Cesium trichlorostannate (CsSnCl₃) is a semiconductor whose bandgap is approximately 2.8 eV. Caesium bismuth telluride (CsBi₄Te₆) (E_g = 0.1 eV) is a narrow-gap material. It takes about 2.44 eV to lift an electron across the bandgap of Cs₂Sn₂S₆. Cesium bismuthide (Cs₃Bi) (E_g = 0.5 eV) is a semiconductor.